Table 5. Band gap of some solids
Material	E_g (eV)
Li3PO4	8.0
CrPS4 (C2)	2.0